{"formula": "Ag (film, at 302.1 nm, evaporated)", "source": "experimental", "extinction coefficient": 0.8}
{"formula": "MgF2 (at 30.4 nm)", "source": "experimental", "extinction coefficient": 0.07}
{"formula": "Cu (film, at 10250 nm)", "source": "experimental", "extinction coefficient": 60}
{"formula": "Sn (at 589.3 nm, bulk)", "source": "experimental", "extinction coefficient": 5.3}
{"formula": "Si (at 800 nm)", "source": "experimental", "extinction coefficient": 0.0055}
{"formula": "InP (at 632.8 nm, 298 K)", "source": "experimental", "extinction coefficient": 0.3}
{"formula": "GaP (at 82.6 nm)", "source": "experimental", "extinction coefficient": 0.63}
{"formula": "PbS (at 5000 nm)", "source": "experimental", "extinction coefficient": 0.00093}
{"formula": "Pt (film, at 1970 nm, sputtered)", "source": "experimental", "extinction coefficient": 9.8}
{"formula": "ZnS (at 193 nm, cubic, 298 K)", "source": "experimental", "extinction coefficient": 1.6}
{"formula": "Au (film, at 2000 nm, evaporated)", "source": "experimental", "extinction coefficient": 15}
{"formula": "TiSi2 (at 619.9 nm, C54, along b)", "source": "experimental", "extinction coefficient": 2.6}